Values from experiment

| formula | unit cell, measured |
|---|---|
| Ag2HgI4 (α (disordered zinc-blende-like), 333 K) | a = 6.383 Å |
| Nd(OH)2NO3 | a = 6.42 Å, b = 3.838 Å, c = 7.746 Å |
| AuTe2I | a = 4.056 Å, b = 12.579 Å, c = 4.741 Å |
| BaSm0.5Nb0.5O3 ((NH4)3FeF6 type) | a = 8.518 Å |
| La2CuO4 (ceramic, orthorhombically distorted K2NiF4 type, annealed in 40 atm O2, excess oxygen, content undetermined) | a = 5.358 Å, b = 5.394 Å, c = 13.17 Å |
| W0.5N (R-3m, film, δ_R^V) | a = 2.89 Å, c = 16.4 Å |
| YBa2Cu3O7 (orthorhombic, oxygen content 7-x) | a = 3.82 Å, b = 3.893 Å, c = 11.688 Å |
| CoSi2 (Fm-3m, cubic) | a = 5.364 Å |
| ThC0.78 (Fm-3m, B1 (NaCl)) | a = 5.317 Å |
| SmFe6Co4SiC0.5 (I41/amd, BaCd11 type) | a = 9.992 Å, c = 6.477 Å |
| CaCO3 (R-3c, calcite) | a = 4.99 Å, c = 17.06 Å |
| CeC (Fm-3m, NaCl type) | a = 5.13 Å |
| TlInS2 (R-3m, α-NaFeO2 type, 298 K) | a = 3.83 Å, c = 22.23 Å |
| Pb8O2(SO4)(Si4O13) (monoclinic) | a = 9.14 Å, b = 19.554 Å, c = 11.313 Å |
| LaHTe (tetragonal) | a = 4.5 Å, c = 9.15 Å |
| EuS | a = 5.968 Å |